[measured] Th (at STP): density = 11700 kg/m³
[measured] Pu (α, 298 K): density = 19816 kg/m³
[measured] Co3S4 (linnaeite): density = 4800 kg/m³
[measured] TiO2 (α-PbO2 type, orthorhombic, theoretical (X-ray) density): density = 4350 kg/m³
[measured] CaSO4(H2O)0.5 (C2, hemihydrate, monoclinic): density = 2733 kg/m³
[measured] NiOOH (P-3m1, trigonal, 293 K): density = 4150 kg/m³
[measured] MnFe2O4 (Fd-3m, jacobsite): density = 4760 kg/m³
[measured] Ni (293 K): density = 8915 kg/m³
[measured] Re (hcp): density = 21010 kg/m³
[measured] SiO2 (amorphous, film): density = 2300 kg/m³
[measured] PbF2 (orthorhombic, 298 K): density = 8240 kg/m³
[measured] AgVO3 (orthorhombic): density = 5200 kg/m³
[measured] Fe2O3 (powder, γ (maghemite)): density = 4800 kg/m³
[measured] Mg2TiO4 (cubic): density = 3530 kg/m³
[measured] Mg (cph): density = 1740 kg/m³
[measured] Fe2SiO4 (olivine, 298 K): density = 4404 kg/m³
[measured] Au (600 K): density = 19040 kg/m³
[measured] H2Si2O5 (P2/c, monoclinic, P2/c): density = 2060 kg/m³
[measured] Yb (293 K): density = 6965 kg/m³
[measured] P2O5 (three-dimensional framework form): density = 2900 kg/m³
[measured] Al0.1CoCrFeNi (fcc): density = 7950 kg/m³
[measured] HgTe (cubic): density = 8120 kg/m³
[measured] CoCl2(H2O)6: density = 1930 kg/m³
[measured] NaHSO4 (triclinic, 293 K): density = 2435 kg/m³